Reported measurements

## Er2OSiO4 (at 589 nm, greatest principal value)
Measured results
refractive index: 1.8

## Tl3AsS4 (at 633 nm, along c)
Measured results
refractive index: 2.8

## ZnS (uniaxial form, in the basal plane)
Measured results
refractive index: 2.4

## ZnS (at 550 nm, wavelength approximate)
Measured results
refractive index: 2.3

## ZnSe (film, at 6000 nm)
Measured results
refractive index: 2.4

## PbMoO4 (at 589 nm, wulfenite, single value listed)
Measured results
refractive index: 2.4

## SiO2 (at 768 nm, quartz, in the basal plane, 296 K)
Measured results
refractive index: 1.5

## CsI (Pm-3m, at 486 nm, β, CsCl type)
Measured results
refractive index: 1.8

## Ca5H2(AsO4)4(H2O)9 (at 589 nm, middle principal value)
Measured results
refractive index: 1.6

## U(PO4)(OH)(H2O)2.5 (at 589 nm, vyacheslavite, least principal value)
Measured results
refractive index: 1.7

## K2S2O6 (at 589 nm, in the basal plane)
Measured results
refractive index: 1.5

## InP (F-43m, at 590 nm, zinc blende, 300 K)
Measured results
refractive index: 3.6

## Sb2S3 (at 762 nm, stibnite, greatest principal value)
Measured results
refractive index: 4.3

## AgInSe2 (at 2000 nm, along c)
Measured results
refractive index: 2.7

## P (at 657 nm, white (P4))
Measured results
refractive index: 2.1

## GaAs0.6P0.4 (near the band gap, on its long-wavelength side, 300 K)
Measured results
refractive index: 3.4

## HgS (at 10000 nm, rhombohedral, in the basal plane, 298 K)
Measured results
refractive index: 2.6

## Nb2O5 (amorphous, film, at 550 nm, dual ion beam sputtered, as deposited)
Measured results
refractive index: 2.3

## AlN (P63mc, film, at 532 nm, wurtzite, ALD polycrystalline film on sapphire)
Measured results
refractive index: 1.9

## Ca3Si(OH)6(SO4)(CO3)(H2O)12 (at 589 nm, thaumasite, along c, 298 K)
Measured results
refractive index: 1.5

## Cu2(AsO4)(OH) (at 589 nm, olivenite, natural, Chuquicamata, least principal value)
Measured results
refractive index: 1.8

## Na2HPO4(H2O)7 (at 589 nm, monoclinic)
Measured results
refractive index: 1.4

## Ba0.25Sr0.75Nb2O6 (tungsten bronze, in the basal plane)
Measured results
refractive index: 2.3

## Ni (film, about 630 nm implied by the tabulated k and absorptivity)
Measured results
refractive index: 1.8

## Ag (at 507.5 nm, 298 K)
Measured results
refractive index: 0.11

## ZrO2 (P21/c, at 589 nm, baddeleyite, natural mineral, greatest principal value)
Measured results
refractive index: 2.2

## SiO2 (amorphous, at 600 nm, fused quartz)
Measured results
refractive index: 1.5

## Al(OH)3 (powder, commercial grade, mean index)
Measured results
refractive index: 1.6

## S (at 589 nm, rhombic α, least principal value, 298 K)
Measured results
refractive index: 2

## LiF (ambient pressure)
Measured results
refractive index: 1.4

## NaCl (Fm-3m, at 185.2 nm, rock salt, 291 K)
Measured results
refractive index: 1.9

## SiO2 (at 589 nm, quartz, approximate average for gem material)
Measured results
refractive index: 1.6